| formula | melting point [°C], experimental |
|---|---|
| K1.25Pb3.50Bi7.25Se15 (monoclinic, congruent) | 685 |
| TiC (cubic) | 3140 |
| HBr (solid) | -87 |
| Fe(NO3)2(H2O)6 (orthorhombic) | 60.5 |
| ThS2 (melts with decomposition) | 1930 |
| Na2SeO3 (P21/c, monoclinic) | 710 |
| RbMnF3 | 986 |
| Cs3TiCl6 | 760 |
| Ag7SiS5Br (cubic) | 891 |
| ICl3 | 101 |
| Sc (hcp) | 1540 |
| Cu6Si (β, incongruent) | 852 |
| Ni | 1454 |
| Tl4SnSe4 | 445 |
| Zn | 419.73 |
| Ba(NH2)2 | 280 |
| U (gamma, body-centred cubic) | 1132 |
| Pd0.6Ag0.4 | 1340 |
| XeF2WF6 | 125 |
| CoAl2O4 (spinel) | 1955 |
| SeO2 (sublimes below this at 1 atm) | 340 |
| Zn2GeO4 (hexagonal) | 1490 |
| HfC (approximate) | 3887 |
| NaIn (incongruent (peritectic)) | 345 |
| MoO3 (Pnma, orthorhombic) | 802 |
| Pt0.823Ru0.177 (solidus) | 1780 |
| K2S2 (incongruent) | 475 |
| Zr | 1850 |
| Sm(BrO3)3(H2O)9 (hexagonal, hydrate) | 75 |
| PbGa6Te10 (incongruent) | 725 |
| KCdBr3 | 354 |
| Ga2Se3 (zincblende) | 1020 |